Reported measurements

La2O3 (film) | measured | static permittivity 20
PbTiO3 (tetragonal, along polar axis, 300 K) | measured | static permittivity 120